{"formula": "Bi1.4Pb0.6Sr2Ca2Cu3O10 (polycrystal)", "source": "lab-measured", "superconducting temperature [K]": 105}
{"formula": "HfNbReTiZr (bcc)", "source": "lab-measured", "superconducting temperature [K]": 5.3}
{"formula": "LiTi2O4 (approximate)", "source": "lab-measured", "superconducting temperature [K]": 13}
{"formula": "BaPb0.7Bi0.3O3", "source": "lab-measured", "superconducting temperature [K]": 13}
{"formula": "YBa2Cu3O7 (film, 1000 A film on SrTiO3)", "source": "lab-measured", "superconducting temperature [K]": 90.2}
{"formula": "FeSe (nearly defect-free crystal)", "source": "lab-measured", "superconducting temperature [K]": 9.5}
{"formula": "LiMo6S8 (Chevrel phase)", "source": "lab-measured", "superconducting temperature [K]": 5}
{"formula": "Cd", "source": "lab-measured", "superconducting temperature [K]": 0.519}
{"formula": "Al5Nb44Ti15V5Zr31 (Im-3m, bcc)", "source": "lab-measured", "superconducting temperature [K]": 6.98}
{"formula": "PbGd0.2Mo6S8 (Chevrel)", "source": "lab-measured", "superconducting temperature [K]": 14.8}
{"formula": "Tl2Ba2Ca2Cu3O10 (slight oxygen excess)", "source": "lab-measured", "superconducting temperature [K]": 125}
{"formula": "Rh23Zr77 (amorphous, metallic glass)", "source": "lab-measured", "superconducting temperature [K]": 4.1}
{"formula": "Li2Mo6S8 (R-3, Mo6PbS8 type)", "source": "lab-measured", "superconducting temperature [K]": 4.2}
{"formula": "Tl2Ca2Ba2Cu3O10 (at 0.9 of normal-state resistivity (near onset); oxygen content 10-δ)", "source": "lab-measured", "superconducting temperature [K]": 124}
{"formula": "RuSr2GdCu2O8 (1212 triple perovskite)", "source": "lab-measured", "superconducting temperature [K]": 50}
{"formula": "Nb0.242Ti0.698Ta0.06", "source": "lab-measured", "superconducting temperature [K]": 7.85}